Reported measurements

Cs4BiCl7 (at 589 nm, greatest principal value) by measurement -> refractive index 1.691
KBr (at 4000 nm) by measurement -> refractive index 1.5346
AsS (at 671 nm, realgar, lithium line, middle principal value) by measurement -> refractive index 2.59
KTaO3 (at 632.8 nm) by measurement -> refractive index 2.2
CdS (P63mc, wurtzite, average between LO phonon and gap (n infinity), 298 K) by measurement -> refractive index 2.31
SiO2 (amorphous, at 355 nm) by measurement -> refractive index 1.476
Pb5(GeO4)(VO4)2 (at 633 nm, along b) by measurement -> refractive index 2.281
GaAs0.875P0.125 (polycrystal, at 1030 nm, Se- or Te-doped, n~1e18 cm-3, 87 K) by measurement -> refractive index 3.35
Na3Mg(PO4)(CO3) (P21/m, at 589 nm, bradleyite, least principal value) by measurement -> refractive index 1.49
Zn4Si2O7(OH)2(H2O) (at 589 nm, hemimorphite, birefringent, single value) by measurement -> refractive index 1.62
Al2OC (at 589 nm, hexagonal, in the basal plane) by measurement -> refractive index 2.11
Na3VO4(H2O)12 (at 535 nm, along c) by measurement -> refractive index 1.5293
HAu(CN)2 (at 589 nm, greatest principal value) by measurement -> refractive index 1.98
Ba2NaNb5O15 (at 1064 nm, orthorhombic, greatest principal value, 303 K) by measurement -> refractive index 2.263
ZnSe (at 7000 nm) by measurement -> refractive index 2.4218
MgO (Fm-3m, at 589 nm, periclase) by measurement -> refractive index 1.73
NaF (Fm-3m, at 589 nm, villiaumite) by measurement -> refractive index 1.327
NiCO3(H2O)6 (at 589 nm, hellyerite, middle principal value) by measurement -> refractive index 1.503
Na2SO4 (at 589 nm, thenardite, greatest principal value) by measurement -> refractive index 1.483
Na2Fe(CN)5NO(H2O)2 (at 589 nm, least principal value) by measurement -> refractive index 1.56
Al2O3 (film, rf sputtered film, Al2.1O3 with about 5 at% Ar) by measurement -> refractive index 1.66
H2O (ice, microwave, centimetre radar wavelengths; density 0.92 g/cm3; temperature independent) by measurement -> refractive index 1.78
CaHPO4(H2O)2 (C2/c, at 589 nm, brushite, middle principal value) by measurement -> refractive index 1.544
Ca3Al2O6(H2O)1.5 (at 589 nm, partly dehydrated C3AH6, heated to 275 C) by measurement -> refractive index 1.543
La2O3 (at 589 nm, only one index listed) by measurement -> refractive index 2.03
RbI (at 2000 nm) by measurement -> refractive index 1.615
KAlSi3O8 (C2/m, at 589 nm, orthoclase, least principal value) by measurement -> refractive index 1.52
HgS (at 589 nm, along c) by measurement -> refractive index 3.307
NaClO3 (at 718.8 nm, 298 K) by measurement -> refractive index 1.511
Cr (at 630 nm) by measurement -> refractive index 3.1
KAl2(PO4)2F(H2O)4 (at 589 nm, orthorhombic, least principal value) by measurement -> refractive index 1.528
KTa0.65Nb0.35O3 (at 488 nm) by measurement -> refractive index 2.35